Values from experiment

compound	defect level above the valence band (measured) [meV]
Si (for Hg)	330
InSb (acceptor, thermal activation energy, Na 1.6e15 cm-3, 90% compensated, before irradiation, for Ge)	8.6
SiC (P63mc, 4H, acceptor, average level, for B)	330
GaAs (acceptor, neutral to A-, at liquid-helium temperature, for Mn, 4.2 K)	113
SiC (acceptor, Al on Si site, approximate, for Al)	200
GaP (isoelectronic hole trap on P site, for Bi)	38
Ge (for Fe)	340
SiC (R3m, 15R, acceptor, first hexagonal site, for Al)	206